Values from experiment

Experiments find that Ag3SI (simple cubic, for Ag) has an activation energy of ionic conduction of 3.3 kcal/mol.
Experiments find that AgAl11O17 (P63/mmc, β-alumina, for Ag, 298 to 1073 K) has an activation energy of ionic conduction of 3.94 kcal/mol.
Experiment gives LiAl11O17 (P63/mmc, beta alumina, low-temperature region, from fit of conductivity times T, for Li, 173 to 453 K) an activation energy of ionic conduction of 4.3 kcal/mol.
Experiment gives Zr0.85Sm0.3O2.15 (ZrO2 + 15 mol% Sm2O3, for O) an activation energy of ionic conduction of 26.1 kcal/mol.
Experiment gives Zr0.92Gd0.16O2.08 (ceramic, for O, 673 to 1123 K) an activation energy of ionic conduction of 23 kcal/mol.
Experiments find that Zr0.852Sc0.148O1.926 (independent of oxygen pressure, 1 to 1e-15 atm, for O) has an activation energy of ionic conduction of 15.2 kcal/mol.
Experiments find that Zr0.9Yb0.2O2.1 (ceramic, for O, 923 to 1093 K) has an activation energy of ionic conduction of 23 kcal/mol.
Experiments find that Cu4CdCl6 (for Cu, 643 K) has an activation energy of ionic conduction of 5.99 kcal/mol.
Experiment gives Na2B4O7(H2O)10 (borax, for H, along c) an activation energy of ionic conduction of 12.5 kcal/mol.
Experiments find that Na2B4O7(H2O)10 (borax, for H, along a sin beta) has an activation energy of ionic conduction of 16.5 kcal/mol.
Experiments find that NaAl11O17 (beta alumina, nonstoichiometric, Na-rich; from Arrhenius plot of conductivity times T, for Na, 223 to 1073 K) has an activation energy of ionic conduction of 3.7 kcal/mol.
Experiments find that TlAl11O17 (β-alumina, for Tl, in the basal plane) has an activation energy of ionic conduction of 8.19 kcal/mol.